Reported measurements

In the laboratory, N2O5 (solid, crystalline solid, ionic NO2+ NO3-) shows a formation enthalpy of -43.1 kJ/mol.

In the laboratory, Fe2O3 (α, hematite, 298 K) shows a formation enthalpy of -824.6 kJ/mol.

In the laboratory, Cs2PuCl6 (298.15 K) shows a formation enthalpy of -1982 kJ/mol.

According to lab measurements, HoI3 (298 K) has a formation enthalpy of -623 kJ/mol.

According to lab measurements, N2H6Cl2 (cubic, 298 K) has a formation enthalpy of -364 kJ/mol.

In the laboratory, NiAl (298 K) shows a formation enthalpy of -117.6 kJ/mol.

According to lab measurements, PbBi2Te4 (298 K) has a formation enthalpy of -168.5 kJ/mol.

According to lab measurements, KAlSi3O8 (sanidine, 298 K) has a formation enthalpy of -3959.6 kJ/mol.

In the laboratory, NiSO4(H2O)7 shows a formation enthalpy of -2997.4 kJ/mol.

In the laboratory, RuTe2 (Pa-3, pyrite type, 298 K) shows a formation enthalpy of -179 kJ/mol.

In the laboratory, K2HPO4 (298 K) shows a formation enthalpy of -1775.8 kJ/mol.

In the laboratory, K2SO4 (298 K) shows a formation enthalpy of -1437 kJ/mol.

According to lab measurements, Fe2O3 (298 K) has a formation enthalpy of -816.7 kJ/mol.

According to lab measurements, CaMg(CO3)2 (dolomite, 298 K) has a formation enthalpy of -2328 kJ/mol.

In the laboratory, Pb3O4 (298.15 K) shows a formation enthalpy of -718.4 kJ/mol.

According to lab measurements, Cr2O3 has a formation enthalpy of -1149 kJ/mol.

According to lab measurements, AlP (298 K) has a formation enthalpy of -164.4 kJ/mol.

In the laboratory, PdBr2 (298 K) shows a formation enthalpy of -104.6 kJ/mol.

According to lab measurements, BeCl2 (298.15 K) has a formation enthalpy of -490.4 kJ/mol.

According to lab measurements, Y2O3 (Ia-3, C-type, 298 K) has a formation enthalpy of -1878.2 kJ/mol.

In the laboratory, Be3N2 (cubic) shows a formation enthalpy of -589 kJ/mol.

In the laboratory, Na3VO4 (298 K) shows a formation enthalpy of -1768 kJ/mol.

In the laboratory, Hg2I2 (I4/mmm, D3_1 type, 298.15 K) shows a formation enthalpy of -119.1 kJ/mol.

According to lab measurements, CdF2 has a formation enthalpy of -700.9 kJ/mol.

In the laboratory, ZnSe2O5 (approximate, derived from dissolution enthalpy, 298 K) shows a formation enthalpy of -888.3 kJ/mol.

According to lab measurements, NpCl3 (298 K) has a formation enthalpy of -904.3 kJ/mol.

According to lab measurements, CoI2 (298 K) has a formation enthalpy of -86 kJ/mol.

According to lab measurements, Ag9GaTe6 (298 K) has a formation enthalpy of -233.4 kJ/mol.

According to lab measurements, UBrI3 (298 K) has a formation enthalpy of -589.6 kJ/mol.

In the laboratory, Bi2Se3 (R-3m, 298 K) shows a formation enthalpy of -140.2 kJ/mol.

In the laboratory, Ag2Se (α, from 1045-1166 K vapour pressures, 298 K) shows a formation enthalpy of -38.7 kJ/mol.

In the laboratory, Ti0.75O0.25 (α, 298 K) shows a formation enthalpy of -145 kJ/mol.